Measured properties

SrCl2 (cast, smoothed values, 500 K) by measurement -> linear thermal expansion coefficient 28.4 10⁻⁶/K
NaI (Tl-doped scintillator) by measurement -> linear thermal expansion coefficient 47.5 10⁻⁶/K
SiO2 (quartz, in the basal plane, 298 K) by measurement -> linear thermal expansion coefficient 13 10⁻⁶/K
Mg0.8Fe0.2SiO3 (bronzite, along c, 298 to 1273 K) by measurement -> linear thermal expansion coefficient 16.8 10⁻⁶/K
Si3N4 (ceramic, approximate, typical ceramic with sintering aids) by measurement -> linear thermal expansion coefficient 3 10⁻⁶/K
Pd (annealed) by measurement -> linear thermal expansion coefficient 11.7 10⁻⁶/K
UN (Fm-3m, rock-salt) by measurement -> linear thermal expansion coefficient 9.3 10⁻⁶/K
PbTe (cubic, 100 K) by measurement -> linear thermal expansion coefficient 17.7 10⁻⁶/K